Measured properties

- Nb3Rh (A15): superconducting temperature (experimental) 2.64 K
- La1.8Sr0.2CuO4 (tetragonal, excess oxygen, hole concentration 0.23, prepared in 1 bar O2): superconducting temperature (experimental) 37 K
- Zn: superconducting temperature (experimental) 0.875 K
- GaSr2Ca3Cu4O11 (Ga-1234, synthesised under high pressure): superconducting temperature (experimental) 107 K
- Rb2CsC60 (Fm-3m, fcc, cryolite structure): superconducting temperature (experimental) 31.3 K
- La1.9Ca0.1CuO4 (Cmce, orthorhombic Cmca): superconducting temperature (experimental) 24 K
- SiC (heavily boron-doped): superconducting temperature (experimental) 1.4 K
- Sc0.111Cr0.224Nb0.335Hf0.11Zr0.11Ti0.11 (Im-3m, bcc): superconducting temperature (experimental) 5.6 K
- Tl2Ba2CaCu2O8 (Tl-2212, nominal oxygen content): superconducting temperature (experimental) 105 K
- HfRe2: superconducting temperature (experimental) 4.8 K
- Nb3Ge (approximate): superconducting temperature (experimental) 23 K
- YBa2Cu3O7 (approximate, bulk): superconducting temperature (experimental) 90 K
- Ta (zero magnetic field): superconducting temperature (experimental) 4.38 K
- YBa2Cu3O7 (film, zero resistance, compressively strained epitaxial film on Y2O3(100)): superconducting temperature (experimental) 86.2 K
- Nb3Sn (Pm-3n, A-15): superconducting temperature (experimental) 18.3 K
- Ta: superconducting temperature (experimental) 4.47 K
- SN (polymeric (SN)n): superconducting temperature (experimental) 0.3 K
- ErBa2Cu3O7 (orthorhombic): superconducting temperature (experimental) 92 K
- Nb3Al: superconducting temperature (experimental) 16 K
- InNb3 (prepared at high pressure and temperature): superconducting temperature (experimental) 9.2 K
- Ta3Pt (Pm-3n, A15, highest reported, composition may deviate from 3:1): superconducting temperature (experimental) 0.4 K
- Ba0.6K0.4Fe2As2: superconducting temperature (experimental) 37 K
- YBa2Cu3O6.67 (approximate plateau value for oxygen deficiency 0.30 to 0.45): superconducting temperature (experimental) 50 K
- Sb2Te3 (C2/m, polycrystal, monoclinic C2/m, metastable phase quenched from high pressure and temperature): superconducting temperature (experimental) 2 K